Ti0.77Mo0.23 (β) was studied experimentally, and its superconducting temperature equals 4 K. As measured, Nb3Bi (Pm-3n, A15) is found to have a superconducting temperature of 3 K. As measured, NiBi3 is found to have a superconducting temperature of 4.1 K. As measured, Ca12Al14O32 (C12A7 electride, onset, electride with conductivity 770 S/cm) is found to have a superconducting temperature of 0.19 K. Ti (approximate) was studied experimentally, and its superconducting temperature equals 0.38 K. YBa2Cu2.87Al0.13O7 (onset; nominal O7) was studied experimentally, and its superconducting temperature equals 45 K. HgBa2CuO4 (optimal doping) was studied experimentally, and its superconducting temperature equals 94 K. As measured, HgBa2CaCu2O6 (tetragonal Hg-1212) is found to have a superconducting temperature of 128 K. As measured, CeIrIn5 (bulk transition) is found to have a superconducting temperature of 0.4 K. As measured, Bi2Sr2CaCu2O8 (film, 2212, zero-resistance temperature, thin film) is found to have a superconducting temperature of 80 K. Ba0.62K0.38BiO3 (perovskite, maximum of the solid solution) was studied experimentally, and its superconducting temperature equals 30 K. La1.85Sr0.15CuO4 (film, nominal value) was studied experimentally, and its superconducting temperature equals 40 K.